- SiO2 (amorphous, 273 K): thermal conductivity (experimental) 1.32 W/(m K)
- Be (P63/mmc, α, hcp, approximate, 773 K): thermal conductivity (experimental) 105 W/(m K)
- TiO2 (ceramic, 298 K): thermal conductivity (experimental) 5.02 W/(m K)
- SiC (ceramic, structural ceramic): thermal conductivity (experimental) 92 W/(m K)
- AlN (ceramic, microwave sintered 2000 °C, 5 wt% Y2O3 sintering aid, about 97% dense): thermal conductivity (experimental) 132 W/(m K)
- TiO2 (along c, 300 K): thermal conductivity (experimental) 10.4 W/(m K)
- NaCl (293 K): thermal conductivity (experimental) 6.6 W/(m K)
- Cd (500 K): thermal conductivity (experimental) 99 W/(m K)
- H2O (ice I): thermal conductivity (experimental) 2.09 W/(m K)
- C (pyrolytic graphite, in the basal plane, 573 K): thermal conductivity (experimental) 936 W/(m K)
- Rb (bcc, 293 K): thermal conductivity (experimental) 58.6 W/(m K)
- Ba6Yb2Al4O15 (ceramic, monoclinic, about 95% dense, from diffusivity with calculated heat capacity, 1073 K): thermal conductivity (experimental) 0.98 W/(m K)
- Zn (approximate value, 294 K): thermal conductivity (experimental) 111 W/(m K)
- H2O (ice, 198 K): thermal conductivity (experimental) 3.1 W/(m K)
- Pt (373 K): thermal conductivity (experimental) 73 W/(m K)
- Sb (200 K): thermal conductivity (experimental) 32 W/(m K)
- Ag: thermal conductivity (experimental) 422.8 W/(m K)
- Bi (lattice part, in the basal plane, 300 K): thermal conductivity (experimental) 2.9 W/(m K)
- Al2O3 (ceramic, 99.9% pure, translucent, 673 K): thermal conductivity (experimental) 12.6 W/(m K)
- C60 (260 K): thermal conductivity (experimental) 0.4 W/(m K)
- Cu0.71Zn0.29 (70/30 brass by weight, 273 K): thermal conductivity (experimental) 105 W/(m K)
- Y3Al5O12 (Ia-3d, garnet, Nd-doped laser crystal, 293 K): thermal conductivity (experimental) 13.4 W/(m K)
- ZrSiO4 (I41/amd, zircon, 673 K): thermal conductivity (experimental) 5 W/(m K)
- Ag (annealed): thermal conductivity (experimental) 420 W/(m K)
- NaCl (300 K): thermal conductivity (experimental) 6.4 W/(m K)
- Al (99% pure, 573 K): thermal conductivity (experimental) 222 W/(m K)
- Fe2O3 (1073 K): thermal conductivity (experimental) 3 W/(m K)
- V (Im-3m, bcc): thermal conductivity (experimental) 32 W/(m K)
- HfO2 (ceramic, typical insulator ceramic, specific gravity 9.0, 298 K): thermal conductivity (experimental) 1.7 W/(m K)
- CaO (zero porosity, 373 K): thermal conductivity (experimental) 15.23 W/(m K)
- (NbSe4)3I (0.35 mm thick sample, about 20% absolute uncertainty, along c, 298 K): thermal conductivity (experimental) 14 W/(m K)
- Ag (99.99% pure, 293 K): thermal conductivity (experimental) 427 W/(m K)